## BaTiO3 (ceramic, at 1 kHz, 95 vol% BaTiO3, 10 um grains)
Measured results
static permittivity: 1700

## Ta2O5 (film, thin-film capacitor dielectric)
Measured results
static permittivity: 25

## C (diamond, at 60 Hz)
Measured results
static permittivity: 5.68

## ZnO (P63mc, wurtzite, along c)
Measured results
static permittivity: 8.75

## HfO2 (tetragonal)
Measured results
static permittivity: 28

## ZnO (along c)
Measured results
static permittivity: 10.2

## SrTiO3 (at 200-500 GHz, 298 K)
Measured results
static permittivity: 310

## BaTiO3 (ceramic, poled ceramic, along poling axis)
Measured results
static permittivity: 1900

## (Sm0.5Li0.5TiO3)0.6(Sm0.5Na0.5TiO3)0.4 (ceramic, perovskite, at microwave frequency)
Measured results
static permittivity: 75

## (Pb0.70Ba0.30)Nb2O6 (ceramic)
Measured results
static permittivity: 900

## Zn1.2Ti0.1Zr0.1Fe1.6O4 (α)
Measured results
static permittivity: 42

## RbI (Fm-3m, NaCl type)
Measured results
static permittivity: 4.91

## KNbO3 (orthorhombic, clamped, along y, 298 K)
Measured results
static permittivity: 780

## ErNbO4 (ceramic, at microwave frequency)
Measured results
static permittivity: 16.6

## Al2O3 (at 10 GHz, alumina wafer substrate)
Measured results
static permittivity: 9.8

## Si (high resistivity, >2 kohm cm)
Measured results
static permittivity: 11.9

## HgIn2Te4 (I-42m, defect stannite, along c, 300 K)
Measured results
static permittivity: 9.64

## K0.46Bi0.46Ba0.08TiO3 (ceramic, tetragonal, at 10 kHz, lossy, tan delta 0.260, 298 K)
Measured results
static permittivity: 418

## Na0.52Ca0.48Al1.48Si2.52O8 (plagioclase, var. andesine, at radio frequencies)
Measured results
static permittivity: 6.3

## ZnTe (cubic, same clamped and unclamped)
Measured results
static permittivity: 10.1

## MnNb2O6 (at 5 to 500 kHz, along c, 298 K)
Measured results
static permittivity: 30.7

## Ca0.6Nd0.4Ti0.6Ga0.4O3 (ceramic, microwave frequency)
Measured results
static permittivity: 44

## Pb(Ti0.46Zr0.54)O3 (ceramic, rhombohedral perovskite, clamped, parallel to poling axis)
Measured results
static permittivity: 260

## Ba0.7Bi0.3Ti0.7Al0.3O3 (ceramic, solid solution 0.7BaTiO3-0.3BiAlO3)
Measured results
static permittivity: 660

## SiO2 (P3221, quartz)
Measured results
static permittivity: 4.5

## Sm(Co0.5Ti0.5)O3 (ceramic, orthorhombic perovskite, at microwave frequency)
Measured results
static permittivity: 26

## LiTaO3 (low frequency, unclamped, along c)
Measured results
static permittivity: 45

## BaTiO3 (tetragonal (4mm), clamped, in the basal plane)
Measured results
static permittivity: 1970

## Ge (high purity, 298 K)
Measured results
static permittivity: 16

## Na0.96Ca0.04Nb0.96Zr0.04O3 (ceramic)
Measured results
static permittivity: 270

## CaTiO3 (100 K)
Measured results
static permittivity: 330

## KH2PO4 (tetragonal (-42m), in the basal plane)
Measured results
static permittivity: 42